Laboratory data

- C (diamond, plasma CVD): thermal conductivity (measured) 400 W/(m K)
- Y1.94Yb0.06O3 (Ia-3, bixbyite, 3 mol% Yb doped, 298 K): thermal conductivity (measured) 7.4 W/(m K)
- Tl0.1Co4Sb12 (Im-3, filled skutterudite, lattice part, 298 K): thermal conductivity (measured) 3.4 W/(m K)
- Be (293 K): thermal conductivity (measured) 190 W/(m K)
- MgO (ceramic, 773 K): thermal conductivity (measured) 15 W/(m K)
- SiC (adamantine, 298 K): thermal conductivity (measured) 490 W/(m K)
- Al2O3 (R-3c, sapphire, along c, 873 K): thermal conductivity (measured) 10.8 W/(m K)
- Cu0.676Zn0.324 (composition converted from wt%, 293 K): thermal conductivity (measured) 109 W/(m K)
- TiB2 (P6/mmm, AlB2 type, 323 K): thermal conductivity (measured) 58.6 W/(m K)
- Fe: thermal conductivity (measured) 76.21 W/(m K)
- CdSb (polycrystal, p-type, 0.01% Ag doped, 298 K): thermal conductivity (measured) 1.17 W/(m K)
- Fe (Armco iron, 99.92% pure, 473.15 K): thermal conductivity (measured) 61.639 W/(m K)